{"formula": "Si (V++ charge state, p-type)", "source": "measured", "vacancy migration energy [eV]": 0.32}
{"formula": "Sn (single-vacancy assignment uncertain)", "source": "measured", "vacancy migration energy [eV]": 0.68}
{"formula": "Pu (compared with fcc (delta) Pu)", "source": "measured", "vacancy migration energy [eV]": 0.68}
{"formula": "LiF (positive ion vacancy, for Li)", "source": "measured", "vacancy migration energy [eV]": 0.65}
{"formula": "Mo (Im-3m, bcc)", "source": "measured", "vacancy migration energy [eV]": 1.5}
{"formula": "NiO (for Ni)", "source": "measured", "vacancy migration energy [eV]": 1.5}
{"formula": "Si (doubly negative vacancy V--)", "source": "measured", "vacancy migration energy [eV]": 0.17}
{"formula": "Au (self-diffusion activation energy minus vacancy formation energy)", "source": "measured", "vacancy migration energy [eV]": 0.83}
{"formula": "Si (float-zone, B-doped, derived from metal diffusion, for Si, 1148 to 1323 K)", "source": "measured", "vacancy migration energy [eV]": 1.66}
{"formula": "Cu (single vacancy, approximate)", "source": "measured", "vacancy migration energy [eV]": 0.68}
{"formula": "LiF (for Li)", "source": "measured", "vacancy migration energy [eV]": 0.7}
{"formula": "Al (self-diffusion activation energy minus vacancy formation energy)", "source": "measured", "vacancy migration energy [eV]": 0.64}
{"formula": "Si (doubly negative vacancy V2-, n-type)", "source": "measured", "vacancy migration energy [eV]": 0.18}
{"formula": "Si (vacancy charge state 2-, for Si)", "source": "measured", "vacancy migration energy [eV]": 0.18}
{"formula": "AgCl (for Ag)", "source": "measured", "vacancy migration energy [eV]": 0.275}
{"formula": "KI (cation vacancy, migration enthalpy, for K)", "source": "measured", "vacancy migration energy [eV]": 0.63}